Values from experiment

Dy2Fe3Si5 | lab-measured | magnetic order antiferromagnetic
Ba2CoReO6 (perovskite) | lab-measured | magnetic order antiferromagnetic
Ho (low temperature; antiferromagnetic at higher temperature) | lab-measured | magnetic order ferromagnetic
CoS2 (Pa-3, bulk) | lab-measured | magnetic order ferromagnetic
CoTa3S6 (P6322) | lab-measured | magnetic order antiferromagnetic
BaCo2Si2O7 (C2/c, canted, weak ferromagnetic moment) | lab-measured | magnetic order antiferromagnetic
Fe2O3 (powder, ε) | lab-measured | magnetic order ferrimagnetic
Lu2Fe17 (low-temperature state, helimagnetic at higher temperature) | lab-measured | magnetic order ferromagnetic